- MnO2: refractive index (lab-measured) 2.4